## ThO2 (oxide cathode)
Measured results
work function: 2.6 eV

## Ni (polycrystal)
Measured results
work function: 5 eV

## W ((110) face, 300 K)
Measured results
work function: 5.2 eV

## Ir (Fm-3m, (100) face, fcc)
Measured results
work function: 5.7 eV

## W (thermionic cathode)
Measured results
work function: 4.5 eV

## Ru (film, metal gate)
Measured results
work function: 4.7 eV

## Ge
Measured results
work function: 4.8 eV

## Bi (A7)
Measured results
work function: 4 eV